Reported measurements

Experiments find that Co2Sn (298 K) has a heat capacity of 78.9 J/(mol K).
Experiments find that Cu3As (298 K) has a heat capacity of 93.1 J/(mol K).
Experiments find that NaCl (294 K) has a heat capacity of 50.46 J/(mol K).
Experiments find that GaSb has a heat capacity of 49.379 J/(mol K).
Experiments find that ZnO (298 K) has a heat capacity of 40.25 J/(mol K).
Experiment gives V (298.15 K) a heat capacity of 24.89 J/(mol K).
Experiments find that Zr(SO4)2 (298 K) has a heat capacity of 172 J/(mol K).
Experiment gives Si (Fd-3m, diamond, mean over 0-100 C, 273 to 373 K) a heat capacity of 21.2 J/(mol K).
Experiment gives Se (293 K) a heat capacity of 26.8 J/(mol K).
Experiment gives Co (hcp, 293 K) a heat capacity of 24.5 J/(mol K).
Experiment gives AlAs (F-43m) a heat capacity of 46 J/(mol K).
Experiments find that Si3N4 (ceramic, substrate ceramic, density 3.22 g/cm3) has a heat capacity of 95.2 J/(mol K).